Experimental results

Mg2SiO4 (Pnma, olivine, isothermal, to 14.9 GPa, 300 K) by measurement -> pressure derivative of the bulk modulus 4.3
MgSiO3 (Pnma, perovskite, adiabatic, 298 K) by measurement -> pressure derivative of the bulk modulus 4.4
(Mg0.91Fe0.09)2SiO4 (Fd-3m, ringwoodite, isothermal, high-temperature Birch-Murnaghan fit with K0 fixed at 187 GPa) by measurement -> pressure derivative of the bulk modulus 4.4
MgGeO3 (R-3, powder, ilmenite) by measurement -> pressure derivative of the bulk modulus 3.6
UO2 (Fm-3m, fluorite, isothermal bulk modulus, 296 K) by measurement -> pressure derivative of the bulk modulus 4.7
ZnO (P63mc, wurtzite) by measurement -> pressure derivative of the bulk modulus 4.8
Y3Al5O12 (garnet, 298 K) by measurement -> pressure derivative of the bulk modulus 5.2
Pu (ambient-pressure phase) by measurement -> pressure derivative of the bulk modulus 16
Zn (isothermal) by measurement -> pressure derivative of the bulk modulus 4.4
Te (isothermal) by measurement -> pressure derivative of the bulk modulus 8.4
Fe2SiO4 (Fd-3m, ahrensite) by measurement -> pressure derivative of the bulk modulus 4.4
Mg2SiO4 (Pnma, olivine) by measurement -> pressure derivative of the bulk modulus 4.2